Reported measurements

CdS (bulk) | measured | band gap 2.42 eV
CdAs2 (298 K) | measured | band gap 1.0 eV